KYGeS₄
Bandgap: 3.15 eV

KIO₃
Bandgap: 4.02 eV